Experimental results

[experimental] Pb (cubic, 298 K): Poisson's ratio = 0.4136
[experimental] Al: Poisson's ratio = 0.3
[experimental] SiO2 (P42/mnm, stishovite): Poisson's ratio = 0.217
[experimental] Mo (1144 K): Poisson's ratio = 0.321
[experimental] Zr0.88Y0.24O2.12 (Fm-3m, cubic, typically 12% yttria): Poisson's ratio = 0.29
[experimental] Re (P63/mmc, hcp): Poisson's ratio = 0.26
[experimental] U3Si2 (P4/mbm, β, D5a): Poisson's ratio = 0.17
[experimental] VC0.84 (used for 600 C calculation): Poisson's ratio = 0.19
[experimental] ZrB2 (298 K): Poisson's ratio = 0.11
[experimental] Ti (commercially pure): Poisson's ratio = 0.34
[experimental] Al2O3 (ceramic, typical sintered body): Poisson's ratio = 0.25
[experimental] MgSO4(H2O)7: Poisson's ratio = 0.31
[experimental] SiC (polycrystal, chemical vapour composite, beta-SiC seeded with alpha-SiC grains, 298 K): Poisson's ratio = 0.17
[experimental] BN (ceramic, hexagonal, hot isostatically pressed, porosity up to 2%): Poisson's ratio = 0.1
[experimental] Fe (polycrystal, α): Poisson's ratio = 0.285
[experimental] Si (298 K): Poisson's ratio = 0.28